Experimental results

Q: What unit cell has been measured for TbP5O14 (type II)?
A: a = 12.91 Å, b = 12.8 Å, c = 12.48 Å.

Task: give the experimental result for Cs2NaLaI6 (orthorhombic).
Answer: unit cell a = 8.76 Å, b = 12.44 Å, c = 8.63 Å